{"formula": "GaN (298 K)", "source": "measured", "breakdown field [MV/cm]": 3.8}
{"formula": "Ga2O3 (film, β, monoclinic, 88 nm thermal oxide on GaN)", "source": "measured", "breakdown field [MV/cm]": 3.9}
{"formula": "C (diamond, from Schottky barrier diodes)", "source": "measured", "breakdown field [MV/cm]": 7.7}
{"formula": "Gd2O3 (film, as-grown 15 nm sputtered film on Si, mixed cubic and monoclinic, amorphous interfacial oxide layer present)", "source": "measured", "breakdown field [MV/cm]": 3.5}
{"formula": "Gd2O3 (Ia-3, film, Mn2O3 type, epitaxial (110) film 260 Å thick, on GaAs)", "source": "measured", "breakdown field [MV/cm]": 3}
{"formula": "Ta2O5 (film, dc, sputtered, annealed at 1173 K, 300 K)", "source": "measured", "breakdown field [MV/cm]": 0.54}
{"formula": "Ge (Fd-3m, diamond, approximate, 300 K)", "source": "measured", "breakdown field [MV/cm]": 0.1}
{"formula": "Pb0.97Y0.02((Zr0.6Sn0.4)0.925Ti0.075)O3 (film, 500 nm thick, on Pt/Si)", "source": "measured", "breakdown field [MV/cm]": 1.3}
{"formula": "SiC (P63mc, 4H, 300 K)", "source": "measured", "breakdown field [MV/cm]": 2.8}
{"formula": "Nb2O5 (film)", "source": "measured", "breakdown field [MV/cm]": 1}
{"formula": "Si3N4 (amorphous, film)", "source": "measured", "breakdown field [MV/cm]": 5.7}
{"formula": "Si (1e+17 carriers per cm³, critical junction field, lightly doped side of p-n junction)", "source": "measured", "breakdown field [MV/cm]": 0.6}